composition	saturation moment per atom (experimental) [μB]
Y2Fe14B (tetragonal)	1.8